- CdGeAs2 (I-42d, chalcopyrite, d36): second-harmonic coefficient (experimental) 236 pm/V
- BaTiO3 (d31): second-harmonic coefficient (experimental) -14.4 pm/V
- KNbO3 (at 1060 nm, orthorhombic, d31, 298 K): second-harmonic coefficient (experimental) -11.3 pm/V
- AgGaS2 (at 1060 nm, d36): second-harmonic coefficient (experimental) 19 pm/V
- YAl3(BO3)4 (d11, Nd-doped): second-harmonic coefficient (experimental) 1.7 pm/V
- K0.8Na0.2Ba2Nb5O15 (at 1064.2 nm, tetragonal, d31): second-harmonic coefficient (experimental) 12.77 pm/V
- Te (d11): second-harmonic coefficient (experimental) 517 pm/V
- ZnO (d33): second-harmonic coefficient (experimental) -7.2 pm/V
- HIO3 (at 1152.6 nm, α, d14): second-harmonic coefficient (experimental) 4.83 pm/V
- SiO2 (at 632.8 nm, α-quartz, d111 (d11)): second-harmonic coefficient (experimental) 0.31 pm/V
- LiNbO3 (at 852 nm, d33, absolute value, doped 5 mol% MgO): second-harmonic coefficient (experimental) 28.4 pm/V
- LiNbO3 (at 852 nm, d33, congruent composition): second-harmonic coefficient (experimental) 25.7 pm/V
- AgGaSe2 (d36): second-harmonic coefficient (experimental) 33.93 pm/V
- KNbO3 (orthorhombic (mm2), d33, fundamental 1064 nm where available): second-harmonic coefficient (experimental) -19.6 pm/V
- LiIO3 (at 1064 nm, d31): second-harmonic coefficient (experimental) 4.1 pm/V
- Li2SO4(H2O) (d25): second-harmonic coefficient (experimental) -0.05 pm/V
- AgGaS2 (d36): second-harmonic coefficient (experimental) 13 pm/V
- LiB3O5 (d31): second-harmonic coefficient (experimental) -0.67 pm/V
- GaP (F-43m, at 1318 nm, zincblende, d36): second-harmonic coefficient (experimental) 59.5 pm/V
- AgGaS2 (at 10600 nm, d36): second-harmonic coefficient (experimental) 13.4 pm/V
- RbH2AsO4 (at 694.3 nm, d36): second-harmonic coefficient (experimental) 0.47 pm/V
- BaTiO3 (at 1064 nm, d15): second-harmonic coefficient (experimental) 17 pm/V
- BaB2O4 (at 1064 nm, d15): second-harmonic coefficient (experimental) 0.03 pm/V
- ZnO (at 1058.2 nm, d31): second-harmonic coefficient (experimental) 2.1 pm/V
- LiNbO3 (at 1064 nm, d311 (d31)): second-harmonic coefficient (experimental) 4.6 pm/V
- LiB3O5 (at 1060 nm, d31, 298 K): second-harmonic coefficient (experimental) -0.67 pm/V
- LiB3O5 (orthorhombic, d33): second-harmonic coefficient (experimental) 0.04 pm/V
- Te (at 10600 nm, d11): second-harmonic coefficient (experimental) 598 pm/V
- TlIO3 (at 1064 nm, d24, relative to LiIO3 d33): second-harmonic coefficient (experimental) 3.85 pm/V
- Gd2(MoO4)3 (at 1064 nm, d32, mm2 phase): second-harmonic coefficient (experimental) 2.42 pm/V
- KNbO3 (at 1064 nm, d33): second-harmonic coefficient (experimental) -20 pm/V
- NaBrO3 (at 694.3 nm, cubic, d14): second-harmonic coefficient (experimental) 0.28 pm/V